Values from experiment

Experiment gives AlN (600 to 1300 K) a linear thermal expansion coefficient of 5 10⁻⁶/K.
Experiments find that Cu0.676Zn0.324 has a linear thermal expansion coefficient of 18.5 10⁻⁶/K.
Experiment gives SiO2 (polycrystal, crystalline, not fused, 293 K) a linear thermal expansion coefficient of 10.3 10⁻⁶/K.
Experiments find that Te (273 to 373 K) has a linear thermal expansion coefficient of 17 10⁻⁶/K.
Experiment gives Cr2O3 (hexagonal) a linear thermal expansion coefficient of 5.4 10⁻⁶/K.
Experiments find that AlAs (300 K) has a linear thermal expansion coefficient of 5.2 10⁻⁶/K.
Experiment gives Cs2CuCl2Br2 (powder, along c, 275 K) a linear thermal expansion coefficient of 40.7 10⁻⁶/K.
Experiments find that ZrO2 (monoclinic, approximate) has a linear thermal expansion coefficient of 7 10⁻⁶/K.
Experiments find that Al2O3 (R-3c, corundum, ruby, in the basal plane) has a linear thermal expansion coefficient of 4.78 10⁻⁶/K.
Experiment gives Co0.966W0.034 (90Co-10W by weight, well-annealed, provisional value, 600 K) a linear thermal expansion coefficient of 12.6 10⁻⁶/K.
Experiment gives Fe2TiO5 (along a) a linear thermal expansion coefficient of 10.9 10⁻⁶/K.
Experiment gives Ca3Fe2(SiO4)3 (Ia-3d, andradite garnet, natural aplome variety, specimen 1, 313 K) a linear thermal expansion coefficient of 7.43 10⁻⁶/K.
Experiments find that Mo (2000 K) has a linear thermal expansion coefficient of 9.3 10⁻⁶/K.
Experiment gives BaYCo1.2Cu0.8O6 (double perovskite, oxygen-deficient (O6-delta), wide-range average, may include chemical expansion, 303 to 1123 K) a linear thermal expansion coefficient of 13.4 10⁻⁶/K.
Experiment gives SiC (ceramic, sintered with small B and C additions, 298 to 1473 K) a linear thermal expansion coefficient of 4.6 10⁻⁶/K.
Experiment gives Se (trigonal (grey), in the basal plane, 293 to 486 K) a linear thermal expansion coefficient of 75 10⁻⁶/K.
Experiments find that Re (4 K) has a linear thermal expansion coefficient of 0.004 10⁻⁶/K.
Experiments find that Au (approximate value) has a linear thermal expansion coefficient of 14 10⁻⁶/K.
Experiment gives ZrV1.2P0.8O7 (Pa-3, ceramic, cubic, mean, below end of transition, 300 to 390 K) a linear thermal expansion coefficient of 4.37 10⁻⁶/K.
Experiments find that Ta (300 to 1673 K) has a linear thermal expansion coefficient of 7.3 10⁻⁶/K.
Experiments find that Ag (commercially pure) has a linear thermal expansion coefficient of 19 10⁻⁶/K.
Experiments find that MgAl2O4 (Fd-3m, ceramic, spinel, ceramic of density 3.3 g/cm3, 313 to 673 K) has a linear thermal expansion coefficient of 8.1 10⁻⁶/K.
Experiment gives VOCl (along b, 78 to 300 K) a linear thermal expansion coefficient of 15.7 10⁻⁶/K.
Experiment gives PbTe (powder, smoothed fit to measured a(T), 300 K) a linear thermal expansion coefficient of 19.6 10⁻⁶/K.
Experiments find that NiAl (Pm-3m, B2 (CsCl type)) has a linear thermal expansion coefficient of 15.1 10⁻⁶/K.
Experiment gives Mg0.5AlSi2O6 (high-quartz type, along c, 293 to 1073 K) a linear thermal expansion coefficient of 1.3 10⁻⁶/K.
Experiments find that Cu has a linear thermal expansion coefficient of 17.8 10⁻⁶/K.
Experiments find that Pr0.75Sr0.25MnO3 (ceramic, 1173 K) has a linear thermal expansion coefficient of 10.2 10⁻⁶/K.
Experiment gives Si (film, polycrystalline silicon) a linear thermal expansion coefficient of 2.6 10⁻⁶/K.
Experiments find that Y2O3 (2000 K) has a linear thermal expansion coefficient of 11.1 10⁻⁶/K.
Experiment gives Mg1.38Fe0.62SiO4 (olivine, mean over high-temperature range, along c) a linear thermal expansion coefficient of 9.7 10⁻⁶/K.
Experiments find that AgGaS2 (in the basal plane, 298 to 523 K) has a linear thermal expansion coefficient of 12.7 10⁻⁶/K.